Experimental results

Experiment gives Sr(NO3)2 (303 to 348 K) a volume thermal expansion coefficient of 97 10⁻⁶/K.
Experiment gives Sb (286 to 315 K) a volume thermal expansion coefficient of 33 10⁻⁶/K.
Experiments find that NaI (570 K) has a volume thermal expansion coefficient of 179 10⁻⁶/K.
Experiment gives Cu (240 K) a volume thermal expansion coefficient of 48 10⁻⁶/K.
Experiment gives Ag (298 K) a volume thermal expansion coefficient of 57 10⁻⁶/K.
Experiments find that SbI3 (mean over range, 78 to 194 K) has a volume thermal expansion coefficient of 150 10⁻⁶/K.
Experiment gives Ca2Al2SiO7 (gehlenite, 673 K) a volume thermal expansion coefficient of 25 10⁻⁶/K.
Experiment gives SiO2 (crystalline, molar volume 22.69 cm3, 298 K) a volume thermal expansion coefficient of 35 10⁻⁶/K.
Experiment gives CaO (from fit to measured volumes, 2673 K) a volume thermal expansion coefficient of 52 10⁻⁶/K.
Experiment gives EuBa2Cu3O6.85 (powder, 182 to 293 K) a volume thermal expansion coefficient of 43 10⁻⁶/K.
Experiments find that CdI2 (α (C6), 293 to 423 K) has a volume thermal expansion coefficient of 107 10⁻⁶/K.
Experiment gives MgO (300 K) a volume thermal expansion coefficient of 31 10⁻⁶/K.